Values from experiment

formula & method & isomer shift [mm/s] \\
\hline
SbSI (relative to BaSnO3, for Sb, 77 K) & experiment & -15.1 \\
SnNbS2 (relative to BaSnO3, for Sn, 300 K) & experiment & 3.12 \\
Si (vs alpha-Fe; dilute Fe impurity, substitutional, charge -1 (assigned), for Fe, 298 K) & experiment & -0.4 \\
Fe0.9O (against metallic Fe; Fe2+ site B, for Fe, 203 K) & experiment & 0.93 \\
FeN0.102 (Fm-3m, austenite, vs alpha-Fe at room temperature; Fe with one nearest N and N in second shell (ordered-model fit), for Fe) & experiment & 0.09 \\
Eu(OH)3 (powder, relative to Eu2O3, for Eu, 298 K) & experiment & -0.55 \\
CsMnF3 (relative to BaAl4, corrected for zero-point motion, for Cs, 4.2 K) & experiment & -0.313 \\
EuZn13 (relative to EuF3/SmF3, 151Eu 21.6 keV, for Eu, 4.2 K) & experiment & -11.75 \\
FeS2 (Pa-3, pyrite, relative to metallic iron, for Fe, 298 K) & experiment & 0.25 \\
Ti0.5Fe2.5O4 (Fd-3m, spinel, relative to iron metal; B site Fe2.5+, for Fe, 298 K) & experiment & 0.67 \\
Gd2O3 (154Gd 123 keV resonance, relative to EuF3, for Gd, 4.2 K) & experiment & 0.12 \\
Fe3O4 (film, magnetite, against alpha-Fe, lower-field sextet, sample A1, for Fe, 298 K) & experiment & 0.67 \\
AuBr3 (relative to Au/Pt source at 4.2 K, for Au, 4.2 K) & experiment & 0.79 \\
Fe5C2 (χ, against α-Fe; site with intermediate field, for Fe, 298 K) & experiment & 0.2 \\
FeOOH (powder, lepidocrocite (γ), relative to α-Fe; in mixture with magnetite, for Fe, 150 K) & experiment & 0.5 \\
KAuCl4(H2O)2 (relative to 197Pt/Pt source, for Au, 4.2 K) & experiment & 0.87 \\
Fe2F5(H2O)2 (Fe2+ site, relative to metallic iron at RT, for Fe, 293 K) & experiment & 1.32 \\
AgCrSnSe4 (relative to BaSnO3 source, for Sn) & experiment & 1.5 \\
Fe2O3 (α (haematite), relative to natural iron, sextet, for Fe, 300 K) & experiment & 0.3 \\
YSr2Cu2.9Fe0.1O7 (relative to alpha-Fe; doublet III, octahedral Fe on Cu(1) site; oxygen content nominal, for Fe, 298 K) & experiment & 0.14 \\
KFe(Fe(CN)6) (soluble Prussian blue, low-spin Fe(II) site, against sodium nitroprusside, for Fe, 1.6 K) & experiment & 0.33 \\
Mg2Sn (119Sn, against BaSnO3 at 300 K, for Sn) & experiment & 1.905 \\
K3IrBr6 (relative to Ir metal, for Ir, 4.2 K) & experiment & -2.23 \\
CuFe2O4 (tetragonal, against 310 stainless steel, tetrahedral A site, for Fe) & experiment & 0.41 \\